Experimental results

| compound | Schottky barrier for holes [eV], measured |
|---|---|
| Si (with ErSi2) | 0.8 |
| GaP ((110) face, laterally homogeneous, image-force corrected, with Na) | 1.1 |
| C (Fd-3m, film, diamond, zero bias, graphene contact on boron-doped microcrystalline diamond, with C, 298 K) | 1.57 |
| GaAs (thick diode, with Au) | 0.42 |
| SiC (P63mc, (0001) face, 4H, laterally homogeneous, extrapolated to n=1, with Ni) | 1.65 |
| Si3N4 (amorphous, film, with Au) | 1.5 |
| SiC (4H, with Au, 573 K) | 1.05 |
| SiC (P63mc, 6H, p-type, with Au) | 1.27 |
| SiC (P63mc, (0001) face, 4H, with Au) | 1.57 |
| Si ((100) face, p-type Si, Sb thickness in monolayer regime, with Sb) | 0.19 |
| GaP (interface Fermi level above valence band maximum, with Al) | 1.17 |
| Si ((100) face, p-type, with Ti) | 0.596 |